Measured properties

## LiAlSi2O6 (spodumene, lattice oxygen peak, approximate position, for O)
Experimental results
core-level binding energy: 531.7 eV

## LiNi0.5Mn1.5O4 (powder, ordered spinel, 2p3/2, Mn3+ component, made at 700 C with microwave, for Mn)
Experimental results
core-level binding energy: 642.2 eV

## GeS2 (amorphous, S 2p1/2, bridging sulfur, for S)
Experimental results
core-level binding energy: 164 eV

## Nb (3p3/2, for Nb)
Experimental results
core-level binding energy: 360 eV